formula & method & core-level binding energy [eV] \\
\hline
ZnS (3p3/2, for Zn) & experiment & 89 \\
KI (2s, for K) & experiment & 378.5 \\
FeS (mackinawite, 2p3/2, for Fe) & experiment & 707.25 \\
CeCuAs2 (P4/nmm, ZrCuSi2 type, 2p3/2, for Cu, 45 K) & experiment & 933 \\
HgS (2p3/2, for S) & experiment & 161 \\
GaN (3d centroid, relative to valence band edge, for Ga) & experiment & 17.8 \\
UGa2 (3d, relative to Fermi level, for Ga) & experiment & 18.4 \\
Pd (3s, for Pd) & experiment & 671.6 \\